The forbidden gap of SrOs4As12 is 0 eV, as it is metallic. What is the forbidden gap of CeOs4P12? It is about 0.3 eV. OsNb3 has a forbidden gap of 0 eV. It is a metal. How wide is the forbidden gap in Os2Si3? It's about 2.3 eV.